{"formula": "CeRu2Al10 (Cmcm, YbFe2Al10 type, highest Raman-active mode, B2g; infrared modes not measured, 298 K)", "source": "measured", "highest zone-centre phonon [cm⁻¹]": 443.5}